PdTe1.08 (P63/mmc, NiAs type) | measured | unit cell a = 4.135 Å, c = 5.647 Å
Cs2K2Mo8P12O52 | measured | unit cell a = 6.388 Å, b = 18.901 Å, c = 18.805 Å
Al3Li (Pm-3m, δ' (L12)) | measured | unit cell a = 4.01 Å
HClO4(H2O) (orthorhombic) | measured | unit cell a = 7.339 Å, b = 9.065 Å, c = 5.569 Å
Na2CO3 (natrite) | measured | unit cell a = 8.906 Å, b = 5.238 Å, c = 6.045 Å
AlOI (AlOCl type) | measured | unit cell a = 6.86 Å, b = 11.03 Å, c = 4.92 Å
Co2Ta (Fd-3m, β, C15 Cu2Mg type, high-temperature phase) | measured | unit cell a = 6.72 Å
Rh0.942Cr0.058 (fcc, quenched from 900 C) | measured | unit cell a = 3.792 Å
Eu2O2SO4 (powder, orthorhombic) | measured | unit cell a = 4.192 Å
Rb2SnCl6 (Fm-3m, cubic, 293 K) | measured | unit cell a = 10.137 Å
BaPdSm2O5 (P4/mbm) | measured | unit cell a = 6.667 Å, c = 5.88 Å
NbSi2 (hexagonal) | measured | unit cell c = 6.589 Å
Ag2Se (high naumanite, cubic) | measured | unit cell a = 4.993 Å
Rb3Bi (Fm-3m, BiF3 type, phase stable above 503 K) | measured | unit cell a = 8.98 Å
MgB2 (polycrystal) | measured | unit cell a = 3.085 Å, c = 3.523 Å
Mg2GeS4 (orthorhombic) | measured | unit cell b = 7.47 Å
Nb0.9494H0.0506 (α-bcc, cooled from 800 C) | measured | unit cell a = 3.311 Å
(NH4)2LiBi(NO2)6 (cubic) | measured | unit cell a = 10.63 Å
CaLi0.5Os0.5O3 (perovskite, pseudocubic subcell, cube root of volume per formula unit) | measured | unit cell a = 3.915 Å
Ba8.02Ga10.1Al5.67Sn30.2 (I-43m, 4.6e+19 carriers per cm³, type-VIII clathrate, n-type, 300 K) | measured | unit cell a = 11.619 Å
LaC2 (I4/mmm, CaC2 type) | measured | unit cell a = 3.93 Å, c = 6.57 Å
LiAg (Pm-3m, CsCl type) | measured | unit cell a = 3.169 Å
HfSiO4 (I41/amd, hafnon (zircon type), synthetic) | measured | unit cell a = 6.572 Å, c = 5.963 Å
CdBr0.6(OH)1.4 (R-3m, CdCl2 type) | measured | unit cell a = 3.58 Å, c = 17.55 Å